Experiment gives ZnGeP2 (I-42d, chalcopyrite) a hole mobility of 20 cm²/(V s).

Experiment gives Ge (bulk, maximum value) a hole mobility of 1900 cm²/(V s).